Researchers measured CaSiO3 (at 589 nm, β, wollastonite, greatest principal value) and found that its refractive index is 1.6. Researchers measured Mn2(OH)(AsO4) (at 589 nm, eveite, greatest principal value) and found that its refractive index is 1.7. Researchers measured RbBeF3 (at 589 nm) and found that its refractive index is 1.3. Researchers measured LiNbO3 (at 441.6 nm, doped 0.34 at% Nd, 2.56 mol% MgO, in the basal plane) and found that its refractive index is 2.4. When C (at 486.1 nm, diamond) is measured, the refractive index is 2.4. When BeAl2O4 (at 700 nm, alexandrite, Cr-doped, along c) is measured, the refractive index is 1.7. When BaAl2Si3O10(H2O)3 (P21212, at 589 nm, edingtonite, least principal value) is measured, the refractive index is 1.5. When Yb2O3 (film, at 700 nm) is measured, the refractive index is 1.9. When BaB2O4 (β, typical value, along c) is measured, the refractive index is 1.6. Researchers measured RbMnCl3 (at 589 nm, greatest principal value) and found that its refractive index is 1.7. When CsI (Na-doped) is measured, the refractive index is 1.8. When K2PdCl4 (at 589 nm, in the basal plane) is measured, the refractive index is 1.7.